{"formula": "Fe (γ, fcc, 1665 K)", "source": "measured", "unit cell": "a = 3.68 Å"}
{"formula": "Sm3B3N6 (trigonal)", "source": "measured", "unit cell": "a = 11.968 Å"}